Experimental results

Experiments find that CsBr has a Young's modulus of 22 GPa. Experiment gives Al (typical value for pipe material) a Young's modulus of 70 GPa. Experiments find that Al (average value, isotropic, 298 K) has a Young's modulus of 70 GPa. Experiment gives Mg (hcp, minimum over directions, along 53.3 deg from c) a Young's modulus of 43.7 GPa. Experiments find that Al (face-centered cubic) has a Young's modulus of 71 GPa. Experiment gives Pt0.73Ni0.27 (10 wt% Ni, in tension) a Young's modulus of 170 GPa. Experiments find that Al2TiO5 (ceramic, mean over range, likely microcracked ceramic, 300 to 1260 K) has a Young's modulus of 18 GPa. Experiment gives SiB6 a Young's modulus of 330 GPa. Experiment gives Mo (Im-3m, bcc, approximate, commercially pure metal, 1366 K) a Young's modulus of 276 GPa. Experiment gives Ni75Si8B17 (amorphous, 298 K) a Young's modulus of 78.4 GPa. Experiments find that B4C (ceramic, indicative value) has a Young's modulus of 450 GPa. Experiment gives ZnSe a Young's modulus of 66 GPa. Experiment gives SiO2 (P3221, α-quartz, isotropic aggregate average from single-crystal elastic constants, 298 K) a Young's modulus of 95.5 GPa. Experiments find that Cu (maximum over crystal directions, 298 K) has a Young's modulus of 191.1 GPa. Experiments find that Ti (polycrystal, 99.4 wt.% purity) has a Young's modulus of 120 GPa. Experiments find that Ni (electroformed) has a Young's modulus of 207 GPa. Experiment gives Ni (from elastic compliances, along [110]) a Young's modulus of 220 GPa. Experiments find that Ni (99.0% min purity) has a Young's modulus of 207 GPa. Experiments find that In (I4/mmm, body-centered tetragonal, 80 K) has a Young's modulus of 18.36 GPa. Experiment gives Mo (298 K) a Young's modulus of 324 GPa. Experiments find that Ti0.525Ni0.475 (amorphous, film, approximate value) has a Young's modulus of 93 GPa. Experiments find that Al2O3 (ceramic, engineering ceramic) has a Young's modulus of 360 GPa. Experiments find that Ti (representative value) has a Young's modulus of 105 GPa. Experiments find that Si3N4 (ceramic, hot pressed with MgO additive, contains glass phase) has a Young's modulus of 317 GPa. Experiments find that Ti3GeC2 (polycrystal, 298 K) has a Young's modulus of 347 GPa. Experiments find that SiC (ceramic, sintered, typical value, density 3.10 g/cm3) has a Young's modulus of 390 GPa. Experiment gives Nb4AlC3 (ceramic, hot pressed, 1853 K) a Young's modulus of 241 GPa. Experiment gives BeO (ceramic) a Young's modulus of 317 GPa. Experiment gives Al2O3 (filament) a Young's modulus of 390 GPa. Experiment gives Pt (commercially pure, annealed) a Young's modulus of 171 GPa. Experiment gives Fe4N (Pm-3m, γ') a Young's modulus of 159 GPa. Experiment gives C (amorphous, film, amorphous carbon (a-C), cathodic arc, 100 nm film on Si, 0.2 mN load, nanoindentation) a Young's modulus of 280 GPa.